Reported measurements

Measurements on KCrO3F (tetragonal, in the basal plane) yield a refractive index of 1.622.
Measurements on K2PdCl4 (at 589 nm, tetragonal, in the basal plane) yield a refractive index of 1.71.
By experiment, one obtains for K3Na8Fe(SO4)6(NO3)2(H2O)6 (at 589 nm, ungemachite, along c) a refractive index of 1.449.
By experiment, one obtains for KB5O8(H2O)4 (at 217 nm, least principal value) a refractive index of 1.4969.